Values from experiment

compound	static permittivity (experimental)
Sr2Ta1.4Nb0.6O7 (film)	40
Zn1.7Ti0.117Zr0.583Fe0.6O4 (β)	33
HfO2	24
CaCO3 (aragonite, natural crystal, Drensteinfurt, newer method, along a)	9.8
ZnGa2O4 (ceramic, at 9 GHz, depends on ceramic density)	9.8
LiNbO3 (free (constant stress), along c)	28.7
SiO2 (amorphous, fused silica, at 10 MHz, 298 K)	3.78
SrTiO3 (at 200-500 GHz, 298 K)	310
Al23O27N5 (at 35 GHz, 296 K)	9.28
BeO (ceramic, hexagonal, 99.5% pure)	6.8
BaTe4O9 (ceramic, microwave frequency (GHz))	17.5
NaF (film, evaporated film, at 100 Hz after aging in vacuum)	4
BN (hexagonal, pyrolytic, at 1 MHz, along a)	5
Zn0.9Mg0.1TiO3 (ceramic, with 4 wt% Bi2O3 + 1 wt% V2O5 sintering additives, sintered at 850 C, at 6-10 GHz, 298 K)	26.85
CaTi0.6Al0.2Ta0.2O3 (ceramic, at 8 GHz)	52
Pb(Mg0.3333Nb0.6667)0.67Ti0.33O3 (rhombohedral perovskite, polydomain, poled along [001], constant stress, perpendicular to poling, in the basal plane, 298 K)	1600